Reported measurements

NH4H2AsO4 by measurement -> piezoelectric coefficient d36 31 pC/N
NH4H2PO4 (point group -42m, x1 along 2-fold axis) by measurement -> piezoelectric coefficient d36 51.7 pC/N
KH2PO4 (tetragonal, 298 K) by measurement -> piezoelectric coefficient d36 21 pC/N
Li2SO4(H2O) (monoclinic) by measurement -> piezoelectric coefficient d36 -4.2 pC/N
NH4H2PO4 by measurement -> piezoelectric coefficient d36 49 pC/N
NH4H2PO4 (193 K) by measurement -> piezoelectric coefficient d36 -69 pC/N
NH4H2PO4 by measurement -> piezoelectric coefficient d36 -45.6 pC/N
KH2PO4 by measurement -> piezoelectric coefficient d36 21 pC/N